Measured properties

- Fe3O4 (cubic, K1, 298 K): magnetic anisotropy constant (measured) -0.012 MJ/m³
- LaCo5 (P6/mmm, CaCu5 type): magnetic anisotropy constant (measured) 6.5 MJ/m³
- Fe0.1Co0.4Ni0.5 (K1, 653 K): magnetic anisotropy constant (measured) -0.0009 MJ/m³
- BaFe12O19 (ceramic, M-type hexaferrite, K1, from randomly oriented polycrystal, 298 K): magnetic anisotropy constant (measured) 0.22 MJ/m³
- Co0.5Fe0.5 (nominal composition, 298 K): magnetic anisotropy constant (measured) -0.007 MJ/m³
- Fe0.5Ni0.5 (K1; composition in %, 293 K): magnetic anisotropy constant (measured) 0.0033 MJ/m³
- MnFe2O4 (K1, 4.35 K): magnetic anisotropy constant (measured) -0.025 MJ/m³
- Tb (axial constant K1, magnitude only, magnetic saturation not achieved, 11 K): magnetic anisotropy constant (measured) 50 MJ/m³
- Ni0.8Fe2.2O4 (cubic ferrite, 293 K): magnetic anisotropy constant (measured) -0.0043 MJ/m³
- Fe (Im-3m, bcc, 0 K): magnetic anisotropy constant (measured) 0.052 MJ/m³
- Y2Fe14BH1.68 (K1, 293 K): magnetic anisotropy constant (measured) 0.78 MJ/m³
- Fe7S8 (NiAs-type): magnetic anisotropy constant (measured) 0.32 MJ/m³